Values from experiment

| composition | Young's modulus [GPa], lab-measured |
|---|---|
| Ta (0.08 mm wire) | 186 |
| SiO2 (amorphous, fused quartz) | 73 |